Measured properties

Researchers measured Hg2I2 (tetragonal, Hill average of single-crystal elastic constants, 298 K) and found that its longitudinal speed of sound is 1.888 km/s.
When B4C (ceramic, density 2.50 g/cm3) is measured, the longitudinal speed of sound is 13.3 km/s.
Researchers measured CaCO3 (298 K) and found that its longitudinal speed of sound is 6.45 km/s.
Researchers measured LiNbO3 (along 35° rotated Y) and found that its longitudinal speed of sound is 7.4 km/s.